{"formula": "Ti (polycrystal, high-purity electrolytic titanium, remelted, rolled and annealed at 700 C in vacuum)", "source": "measured", "Vickers hardness [kgf/mm²]": 81}
{"formula": "Pt0.552Rh0.448 (30 wt% Rh, 293 K)", "source": "measured", "Vickers hardness [kgf/mm²]": 125}